Values from experiment

## YBa2Cu3O7 (ceramic, unirradiated)
Lab-measured results
unit cell: a = 3.821 Å, b = 3.891 Å, c = 11.673 Å

## Co (Fm-3m, fcc (A1), 293 K)
Lab-measured results
unit cell: a = 3.559 Å

## Ir0.44W0.56 (β, hcp, W-rich limit of homogeneity range)
Lab-measured results
unit cell: a = 2.764 Å

## K2CaCo(NO2)6
Lab-measured results
unit cell: a = 10.17 Å

## TmH3 (hexagonal, H/M 2.9-3.0)
Lab-measured results
unit cell: c = 6.489 Å

## YBa2Cu3O7 (orthorhombic)
Lab-measured results
unit cell: a = 3.827 Å, b = 3.877 Å

## CoAl2O4 (Fd-3m, spinel)
Lab-measured results
unit cell: a = 8.11 Å

## Ca0.8Sm0.2TiO3 (ceramic, orthorhombic perovskite, 298 K)
Lab-measured results
unit cell: a = 5.45 Å, b = 7.643 Å, c = 5.388 Å

## HI (face-centred tetragonal, face-centred tetragonal cell, 82 K)
Lab-measured results
unit cell: a = 6.03 Å

## C60 (fcc)
Lab-measured results
unit cell: a = 14.18 Å

## TiFeH2 (orthorhombic hydride)
Lab-measured results
unit cell: a = 7.04 Å, b = 6.23 Å, c = 2.83 Å

## CeTm3S6 (monoclinic)
Lab-measured results
unit cell: a = 10.9 Å, b = 11.2 Å, c = 3.94 Å